compound & method & vacancy formation energy [eV] \\
\hline
Ag & experiment & 1.09 \\
Fe61Al39 (Pm-3m, B2, effective formation enthalpy) & experiment & 0.98 \\
Au (for Au) & experiment & 0.94 \\
Ge (diamond) & experiment & 2.4 \\
Si (from unified metal diffusion and crystal growth defect data) & experiment & 3.95 \\
Pb (fcc) & experiment & 0.57 \\
NiAl (bulk thermal vacancy) & experiment & 0.64 \\
Ni & experiment & 1.6 \\
Au (monovacancy, from analysis of Simmons-Balluffi data) & experiment & 0.87 \\
Au (mean of at least ten determinations) & experiment & 0.97 \\
Ta (for Ta) & experiment & 2.8 \\
Ti66.4Al33.6 (P63/mmc, DO19, effective value) & experiment & 1.55 \\
Fe (α, ferromagnetic) & experiment & 1.6 \\
Cu (for Cu) & experiment & 1.17 \\
Ta (Im-3m, bcc) & experiment & 2.8 \\
Au & experiment & 0.94 \\